Experimental results

By experiment, one obtains for Gd (hexagonal) a unit cell of a = 3.64 Å.
By experiment, one obtains for TiB (phase in Ti-TiB composite sintered at 1100 C, 5% B precursor) a unit cell of a = 4.556 Å, b = 6.117 Å, c = 3.048 Å.